Experiment gives HgF2 a unit cell of a = 5.537 Å.
Experiment gives EuNi9Ge4 (I4/mcm, CeNi8.5Si4.5 type) a unit cell of a = 7.957 Å, c = 11.793 Å.